According to lab measurements, Na2B4O7(H2O)10 (C2/c, borax, 298 K) has a density of 1.7128 g/cm³.
According to lab measurements, AgBi3S5 (C2/m, pavonite, X-ray density from cell) has a density of 6.79 g/cm³.
In the laboratory, TiBr4 (P21/c, monoclinic) shows a density of 3.33 g/cm³.
According to lab measurements, Pm2O3 (monoclinic) has a density of 7.354 g/cm³.
In the laboratory, Bi6Mo2O15 (P2/c) shows a density of 7.6 g/cm³.
In the laboratory, PaF5 (tetragonal) shows a density of 6.28 g/cm³.
According to lab measurements, Pb10Bi3As3S19 (kirkiite, calculated from X-ray cell) has a density of 6.82 g/cm³.
According to lab measurements, CuB(CN)4 (from X-ray cell) has a density of 1.849 g/cm³.